{"formula": "CdTe (direct, 4 K)", "source": "measured", "band gap [eV]": 1.59}
{"formula": "CuGaTe2 (I-42d, chalcopyrite, 300 K)", "source": "measured", "band gap [eV]": 1.2}
{"formula": "BiSI", "source": "measured", "band gap [eV]": 1.63}
{"formula": "In2O3 (indirect forbidden transition, optical absorption)", "source": "measured", "band gap [eV]": 2.62}
{"formula": "PbSe (Fm-3m, rock-salt, direct, 0 K)", "source": "measured", "band gap [eV]": 0.17}
{"formula": "Si (Fd-3m, diamond, 0 K)", "source": "measured", "band gap [eV]": 1.16}
{"formula": "Bi2Te3 (approximate)", "source": "measured", "band gap [eV]": 0.15}
{"formula": "Si (zero-temperature gap Eg0)", "source": "measured", "band gap [eV]": 1.16}
{"formula": "CuInSe2 (film, Cu-rich film, Cu:In:Se = 26:22:52)", "source": "measured", "band gap [eV]": 0.95}
{"formula": "Si (amorphous, approximate)", "source": "measured", "band gap [eV]": 1.7}
{"formula": "Cu2O (direct, yellow exciton series limit)", "source": "measured", "band gap [eV]": 2.17}
{"formula": "Al2O3 (θ)", "source": "measured", "band gap [eV]": 7.4}
{"formula": "PtSb2 (Pa-3, pyrite)", "source": "measured", "band gap [eV]": 0.11}
{"formula": "In4Te3 (orthorhombic, In4Se3 type, direct)", "source": "measured", "band gap [eV]": 0.48}
{"formula": "Cu2ZnGeS4 (wurtz-stannite, direct)", "source": "measured", "band gap [eV]": 2.25}
{"formula": "(Ga2Se3)5(Sm2Se3) (solid solution 5Ga2Se3-Me2Se3)", "source": "measured", "band gap [eV]": 2.1}